Measured properties

Al2O3 (ceramic, 99.5% Al2O3, dense, at 8500 MHz, 573 K) by measurement -> static permittivity 9.6
Si (high resistivity) by measurement -> static permittivity 12
SrSO4 (celestine, along c) by measurement -> static permittivity 7.7
Bi0.5Pb0.5Dy0.05Fe0.45Ti0.5O3 (ceramic, tetragonal perovskite, at 100 kHz, 298 K) by measurement -> static permittivity 180
KTa0.66Nb0.34O3 (at 10 kHz, 272 K) by measurement -> static permittivity 6000
Ba3MgNb2O9 (at 10 GHz) by measurement -> static permittivity 32
NH4H2PO4 (paraelectric, point group -42m, unclamped (constant stress), along c) by measurement -> static permittivity 15
ZnO (constant strain (clamped), along polar axis, along c) by measurement -> static permittivity 8.8
SiO2 (amorphous, vitreous) by measurement -> static permittivity 3.8
PbWO4 (tetragonal, along c, 298 K) by measurement -> static permittivity 32
Al2O3 (α, at 1 MHz, along c, 298 K) by measurement -> static permittivity 12
Sr2.4Ca0.6Ti2O7 (ceramic, at microwave frequency) by measurement -> static permittivity 58
Sr0.75Ba0.25Nb2O6 (along c) by measurement -> static permittivity 3400
Ca0.7Nd0.3Ti0.7Al0.3O3 (ceramic, at microwave frequency) by measurement -> static permittivity 43
Bi3.25Nd0.75Ti3O12 (ceramic, plate-like grains) by measurement -> static permittivity 148
BaTiO3 (approximate, small-signal, along c, 298 K) by measurement -> static permittivity 160